formula	bulk modulus (measured) [GPa]
MnO (Fm-3m, rock salt, from stiffness constants)	154
Ba6Ge25 (298 K)	44
NaCl (Fm-3m, rocksalt (B1), possibly corrected for zero-point motion)	27
SiC (ceramic, extrapolated to zero porosity)	203
Ho2O3 (Ia-3, cubic C-type, with pressure derivative 4.8)	206
Ti2AlN (H phase, from compression to about 50 GPa)	169
CaO (Fm-3m, rock salt, isothermal, from single-crystal elastic constants, 298 K)	111
BaS (powder)	55
TiB2 (P6/mmm, hexagonal, from single-crystal elastic constants)	252
InSe (R3m, powder, γ)	36
Sb (isothermal, 298 K)	38
BaSe (Fm-3m, rock-salt)	36
Ca3Al2Si3O12 (Ia-3d, powder, grossular, uncertainty 25 GPa)	168
ZnS (cubic, from single-crystal elastic constants, 133 K)	79
Si (cubic, from single-crystal elastic constants, 293 K)	98
MgSiO3 (Ca-poor pyroxene, adiabatic)	108
NH4Br (cubic, 237 K)	15
Mg2SiO4 (Pnma, forsterite, adiabatic, 298 K)	129
KMg3AlSi3O10(OH)2 (phlogopite)	58
Pb	42
Fe2O3 (R-3c, α (corundum))	231
Mg0.9000Li0.1000 (hexagonal, derived from measured stiffnesses, Voigt and Reuss averages equal, 298 K)	34
ZrB2	218
Li (isothermal, 298 K)	12
RbAl(SeO4)2(H2O)12 (alum, from single-crystal elastic constants, 298 K)	15
Fe (cubic, 298 K)	167
KCl (cubic, 240 K)	18
Al63Cu24Fe13 (powder, icosahedral quasicrystal, Vinet EOS fit, 298 K)	109
P	36
CaO	120
KNiF3 (Pm-3m, perovskite, adiabatic, 298 K)	85
Ni (isothermal)	190